Experimental results

In the laboratory, Zn1.44GeN2.08O0.38 (P63mc, powder, wurtzite, diffuse reflectance) shows an optical gap of 2.7 eV.
According to lab measurements, ZnO (P63mc, film, wurtzite, direct allowed, chemical bath deposited, annealed at 300 C, UV-Vis absorption Tauc plot) has an optical gap of 3.11 eV.
In the laboratory, SnS (film, indirect, (111)-oriented, electron-beam deposited) shows an optical gap of 1.23 eV.
In the laboratory, Cu3BiS3 (film, direct allowed, chemically deposited, annealed at 673 K, Tauc plot) shows an optical gap of 1.58 eV.